{"formula": "Ag2HgSnSe4 (orthorhombic, calculated from X-ray data)", "source": "experimental", "density [g/cm³]": 6.5}
{"formula": "Cu2HgI4 (α)", "source": "experimental", "density [g/cm³]": 6.1}
{"formula": "IrSbSe (pyrite-type derivative, ordered, 298 K)", "source": "experimental", "density [g/cm³]": 11}
{"formula": "LaCl3 (P63/m, hexagonal)", "source": "experimental", "density [g/cm³]": 3.8}
{"formula": "FeS2 (cubic)", "source": "experimental", "density [g/cm³]": 5}
{"formula": "Co2P", "source": "experimental", "density [g/cm³]": 7.4}
{"formula": "KAlSi3O8 (microcline, specific gravity)", "source": "experimental", "density [g/cm³]": 2.6}
{"formula": "In8Pb1.6Bi4S19 (monoclinic)", "source": "experimental", "density [g/cm³]": 6}
{"formula": "Pm (hcp)", "source": "experimental", "density [g/cm³]": 7.3}
{"formula": "CaCO3 (Pnma, aragonite, specific gravity of mineral)", "source": "experimental", "density [g/cm³]": 3}
{"formula": "Al(OH)3 (specific gravity of pigment)", "source": "experimental", "density [g/cm³]": 2.5}
{"formula": "Ce2(SO4)3(H2O)5 (Cc, monoclinic)", "source": "experimental", "density [g/cm³]": 3.2}
{"formula": "LuF3 (orthorhombic, 298 K)", "source": "experimental", "density [g/cm³]": 8.3}
{"formula": "Se (amorphous, red amorphous, 293 K)", "source": "experimental", "density [g/cm³]": 4.3}
{"formula": "PbS2O3 (orthorhombic, calculated from X-ray cell)", "source": "experimental", "density [g/cm³]": 5.3}
{"formula": "Pt0.7472Ir0.2528 (polycrystal, annealed)", "source": "experimental", "density [g/cm³]": 22}